Values from experiment

formula & method & magnetic order \\
\hline
CsNiF3 (P63/mmc, hexagonal) & experiment & antiferromagnetic \\
BiFeO3 (rhombohedral, G-type with spiral modulation of 62-64 nm period) & experiment & antiferromagnetic \\
TbFeAl (P63/mmc, MgZn2 type) & experiment & ferromagnetic \\
Ce2O3 & experiment & antiferromagnetic \\
CuFe2O4 (amorphous) & experiment & ferrimagnetic \\
CeMnSi2 (Cmcm, TbFeSi2 type) & experiment & ferromagnetic \\
Sr2MnO4 (I4/mmm, K2NiF4 type) & experiment & antiferromagnetic \\
Ba2NaOsO6 (Fm-3m, double perovskite) & experiment & ferromagnetic \\